Laboratory data

| formula | density [kg/m³], measured |
|---|---|
| Ni (98.7% purity, 273 K) | 8847 |
| Al(OH)3 (P21/c, bayerite, α, 293 K) | 2529 |